Measurements on KCl (2s, for K) yield a core-level binding energy of 378.7 eV. Measurements on CaCl2 (2p3/2, for Ca) yield a core-level binding energy of 348.3 eV. By experiment, one obtains for Ni (3s, relative to Fermi level, for Ni) a core-level binding energy of 110.8 eV. Measurements on SOCl2 (2p, solid state, for S) yield a core-level binding energy of 168.3 eV.